Measured properties

CeTb4S7 (monoclinic Y5S7 type) was studied experimentally, and its unit cell equals a = 12.89 Å, c = 11.65 Å.